According to lab measurements, PbTe (halite, density-of-states) has an electron mass of 0.21 m_e. In the laboratory, Cd3As2 (2.6e+18 carriers per cm³, cyclotron mass at the Fermi surface, transverse) shows an electron mass of 0.042 m_e. In the laboratory, Cu2O (direct-gap conduction band edge) shows an electron mass of 0.99 m_e. In the laboratory, AlSb (F-43m, zincblende, longitudinal, 300 K) shows an electron mass of 1.5 m_e.